Experimental results

formula	cohesive energy (experimental) [eV per atom]
AgGaSe2	3.651
Xe (fcc, sublimation energy, Einstein model analysis)	0.167